Experimental results

- FeO (wustite): bulk modulus (measured) 152 GPa
- SrF2 (Fm-3m, fluorite, isothermal, 300 K): bulk modulus (measured) 68 GPa
- AgI: bulk modulus (measured) 24 GPa
- Ni (Fm-3m): bulk modulus (measured) 190 GPa
- CdF2 (Fm-3m, fluorite, isothermal, 295 K): bulk modulus (measured) 101 GPa
- Fe2SiO4: bulk modulus (measured) 139 GPa
- PbS (Fm-3m, rock salt, from stiffness constants): bulk modulus (measured) 59 GPa
- Ti (polycrystal, 293 K): bulk modulus (measured) 108 GPa
- Cu (fcc, derived from measured single-crystal elastic constants, 298 K): bulk modulus (measured) 139 GPa
- Ni2SiO4 (Fd-3m, powder, spinel, pressure derivative assumed 4): bulk modulus (measured) 214 GPa
- MgO (cubic): bulk modulus (measured) 160 GPa
- MgF2 (P42/mnm, rutile, isothermal, converted from adiabatic): bulk modulus (measured) 102 GPa
- SnS2 (berndtite, isothermal, linear P-V fit to 5 GPa): bulk modulus (measured) 29 GPa
- GaAs (from single-crystal elastic constants, 77.4 K): bulk modulus (measured) 78 GPa
- Pt: bulk modulus (measured) 270 GPa
- BaF2 (Ni2In type): bulk modulus (measured) 133 GPa
- Mg2SiO4 (ringwoodite, adiabatic): bulk modulus (measured) 184 GPa
- Na0.65WO3 (cubic, adiabatic, from measured single-crystal constants, 431 K): bulk modulus (measured) 170 GPa
- Mg65Cu25Tb10 (amorphous): bulk modulus (measured) 45 GPa
- Fe3Al2Si3O12 (Ia-3d, powder, almandine garnet, isothermal, K0' fixed at 4, 298 K): bulk modulus (measured) 168 GPa
- Fe (P63/mmc, hcp, equation-of-state fit extrapolated to zero pressure): bulk modulus (measured) 170 GPa
- Th (adiabatic, 293 K): bulk modulus (measured) 57 GPa